Values from experiment

## Tl4PbTe3 (polycrystal)
Experimental results
Debye temperature: 120 K

## SrCl2 (Fm-3m, fluorite, from Hill average velocities, elastic, 298 K)
Experimental results
Debye temperature: 236.7 K

## TiS2 (from T^3 term below 7 K, calorimetric)
Experimental results
Debye temperature: 234 K

## C (Fd-3m, diamond, effective value at T, natural type Ia, calorimetric, 100 K)
Experimental results
Debye temperature: 1989 K

## PbSe (Fm-3m, rock salt, elastic)
Experimental results
Debye temperature: 190 K

## Y2Fe14B (298 K)
Experimental results
Debye temperature: 429 K

## In
Experimental results
Debye temperature: 108.15 K

## Na (from elastic constants, elastic)
Experimental results
Debye temperature: 164 K

## Pb (from specific heat at moderately high temperatures, calorimetric)
Experimental results
Debye temperature: 86 K

## La (Debye fit where heat capacity is half the Dulong-Petit value, calorimetric)
Experimental results
Debye temperature: 132 K

## Mo (Debye fit to heat capacity where Cv is about half the Dulong-Petit value, calorimetric)
Experimental results
Debye temperature: 380 K

## AgBr (fitted to room-temperature data, calorimetric, 298 K)
Experimental results
Debye temperature: 144 K